Experiment gives Cr (293 to 473 K) a linear thermal expansion coefficient of 7.8 10⁻⁶/K.